Laboratory data

compound & method & unit cell \\
\hline
PbBa0.8Sr1.2Y0.6Ca0.4Cu3O7.01 (polycrystal, Pb2212, tetragonal, quenched into liquid N2) & experiment & a = 3.835 Å, c = 27.5 Å \\
CrCl2 & experiment & a = 6.638 Å, b = 5.984 Å, c = 3.476 Å \\